{"formula": "Cu (fcc, 273 to 373 K)", "source": "measured", "heat capacity [J/(mol K)]": 24.8}
{"formula": "GeSe (298 K)", "source": "measured", "heat capacity [J/(mol K)]": 49.9}
{"formula": "H3BO3 (sassolite, 298 K)", "source": "measured", "heat capacity [J/(mol K)]": 81.34}
{"formula": "Na2S2O3(H2O)5 (solid)", "source": "measured", "heat capacity [J/(mol K)]": 409}
{"formula": "BaCl2 (mean specific heat)", "source": "measured", "heat capacity [J/(mol K)]": 79.2}
{"formula": "BaO (298 K)", "source": "measured", "heat capacity [J/(mol K)]": 48}
{"formula": "Au (Fm-3m, fcc, 293 K)", "source": "measured", "heat capacity [J/(mol K)]": 25.2}
{"formula": "Cr (mean over 0 to 100 C, 273 to 373 K)", "source": "measured", "heat capacity [J/(mol K)]": 23.9}
{"formula": "Co (mean over the range, 293 to 373 K)", "source": "measured", "heat capacity [J/(mol K)]": 25.2}
{"formula": "P (black, 99.12% P, 298.15 K)", "source": "measured", "heat capacity [J/(mol K)]": 21.58}
{"formula": "NiO (273 K)", "source": "measured", "heat capacity [J/(mol K)]": 42.6}
{"formula": "K2Zn(CN)4 (mean over the temperature range, 287 to 319 K)", "source": "measured", "heat capacity [J/(mol K)]": 250}
{"formula": "Sr2Nb2O7 (298.15 K)", "source": "measured", "heat capacity [J/(mol K)]": 216.6}
{"formula": "Bi2Te3 (R-3m, 298 K)", "source": "measured", "heat capacity [J/(mol K)]": 124.7}
{"formula": "Ni (mean over 0-100 °C, 273 to 373 K)", "source": "measured", "heat capacity [J/(mol K)]": 27}
{"formula": "Nb", "source": "measured", "heat capacity [J/(mol K)]": 25.5}